{"formula": "Au (fcc)", "source": "lab-measured", "elastic constant C12 [GPa]": 157}
{"formula": "Si (Fd-3m, diamond)", "source": "lab-measured", "elastic constant C12 [GPa]": 65}
{"formula": "TeO2 (paratellurite, 293 K)", "source": "lab-measured", "elastic constant C12 [GPa]": 52}
{"formula": "LiF (Fm-3m, NaCl structure, adiabatic, 298 K)", "source": "lab-measured", "elastic constant C12 [GPa]": 48}
{"formula": "SiC (F-43m, 3C)", "source": "lab-measured", "elastic constant C12 [GPa]": 132}
{"formula": "Mo (Im-3m, bcc, 300 K)", "source": "lab-measured", "elastic constant C12 [GPa]": 161}
{"formula": "Al (adiabatic, 573 K)", "source": "lab-measured", "elastic constant C12 [GPa]": 56}
{"formula": "Mg2SiO4 (forsterite)", "source": "lab-measured", "elastic constant C12 [GPa]": 68}